Values from experiment

K8Al8Si40O96(H2O)24 (Cmcm, mordenite, from X-ray cell) by measurement -> density 2.132 g/cm³
CaO (cubic) by measurement -> density 3.35 g/cm³
Be4Si2O7(OH)2 (Cmc21, bertrandite, calculated from X-ray cell) by measurement -> density 2.61 g/cm³
NiAs (P63/mmc, niccolite, calculated from X-ray cell) by measurement -> density 7.834 g/cm³
Fe0.71Ni0.29 (polycrystal) by measurement -> density 8 g/cm³
Mn2O3 (298 K) by measurement -> density 4.89 g/cm³
In by measurement -> density 7.297 g/cm³
CuGeO3 (300 K) by measurement -> density 5.1 g/cm³
Zn2SiO4 (R-3, willemite, X-ray density from cell) by measurement -> density 4.17 g/cm³
Tm2S3 (Ho2S3 type) by measurement -> density 6.27 g/cm³
CaCO3 (vaterite) by measurement -> density 2.66 g/cm³
Am (given as specific gravity, 293 K) by measurement -> density 13.67 g/cm³
NaAlSi3O8 (albite, natural albite, up to 10% anorthite) by measurement -> density 2.62 g/cm³
PbCO3 (cerussite, specific gravity) by measurement -> density 6.6 g/cm³
BaIrO3 (C2/m, 5H, crystallographic density) by measurement -> density 9.08 g/cm³
Be (polycrystal, commercial purity, 98-99% Be, consolidated powder) by measurement -> density 1.85 g/cm³
VS (hexagonal, theoretical density) by measurement -> density 4.89 g/cm³
CuGaSnSe4 (tetragonal, directly measured) by measurement -> density 5.49 g/cm³
ThTe3 (P21/m, ZrSe3 type, monoclinic, X-ray density) by measurement -> density 7.44 g/cm³
Pb4V6O16(SeO3)3(H2O) (monoclinic, calculated from X-ray cell) by measurement -> density 5.447 g/cm³
Cu5FeS4 (high-bornite (cubic), natural specimen, 513 K) by measurement -> density 5.008 g/cm³
Be3Al2Si6O18 (P6/mcc, beryl, synthetic hydrothermal aquamarine, Fe-doped, contains water) by measurement -> density 2.69 g/cm³
Mg2Al4Si5O18 (α-cordierite) by measurement -> density 2.512 g/cm³
ZrO2 (P21/c, baddeleyite, mineral) by measurement -> density 5.82 g/cm³